In the laboratory, Be3Al2Si6O18 (P6/mcc, powder, beryl (emerald), dilute Fe2+ impurity at Be site, natural Bahia emerald, for Fe, 298 K) shows a quadrupole splitting of 1.6 mm/s.
According to lab measurements, FeCl3(H2O)6 (for Fe, 78 K) has a quadrupole splitting of 0.91 mm/s.